Experimental results

| compound | unit cell, experimental |
|---|---|
| Y0.5Eu0.5SrBaCu3O6.94 (polycrystal, orthorhombic perovskite, oxygen-annealed only) | a = 3.81 Å, b = 3.85 Å, c = 11.58 Å |
| Na2CrO4 (orthorhombic) | b = 9.249 Å |
| Rh2Sn (Co2Si type (C37)) | a = 8.21 Å, b = 5.52 Å, c = 4.22 Å |
| Rb3C60 (fcc) | a = 14.425 Å |
| PuSb2 (LaSb2 type) | a = 6.19 Å, b = 6.05 Å, c = 17.58 Å |
| ErCuTl (P63/mmc, CaIn2 type) | a = 4.568 Å, c = 7.065 Å |
| Ba0.73Pr0.27F2.27 (Fm-3m, fluorite-type, 293 K) | a = 6.076 Å |
| RbBr (Fm-3m, NaCl structure, 298 K) | a = 6.889 Å |
| Ca4Al2(OH)14(H2O)12 (α1) | a = 5.77 Å, c = 64.08 Å |
| Mn0.9151N0.0849 (δ (tetragonally distorted γ-Mn), quenched from 1000 C, face-centred tetragonal cell) | a = 3.772 Å, c = 3.736 Å |
| CrN (cubic, 298 K) | a = 4.15 Å |
| NH4Cr(SO4)2(H2O)12 (cubic alum, 298 K) | a = 12.274 Å |
| Li2Cs(PO3)3 | a = 12.284 Å, b = 13.011 Å, c = 10.735 Å |
| Cs2(AuCl2)(AuI4) (I4/mmm, powder, tetragonal distorted perovskite) | a = 7.918 Å, c = 11.164 Å |
| AgI (F-43m, sphalerite) | a = 6.502 Å |
| NdCo2B2 (I4/mmm, 298 K) | c = 9.838 Å |